- Zr2O(PO4)2 (β, mean linear): linear thermal expansion coefficient (experimental) 1.5 10⁻⁶/K
- Pt (1148 K): linear thermal expansion coefficient (experimental) 11 10⁻⁶/K
- Ce2C3 (373 to 1173 K): linear thermal expansion coefficient (experimental) 15 10⁻⁶/K
- Si3N4 (ceramic, commercial hot-pressed, nil porosity, 1723 K): linear thermal expansion coefficient (experimental) 5.2 10⁻⁶/K
- Mg2Al4Si5O18 (cordierite, mean): linear thermal expansion coefficient (experimental) 2.1 10⁻⁶/K
- VO2 (M1, along c, 298 to 334 K): linear thermal expansion coefficient (experimental) 2.6 10⁻⁶/K
- Ni (film, electrodeposited, Watts bath, 293 to 673 K): linear thermal expansion coefficient (experimental) 16 10⁻⁶/K
- ZrB2 (300 to 1300 K): linear thermal expansion coefficient (experimental) 5.9 10⁻⁶/K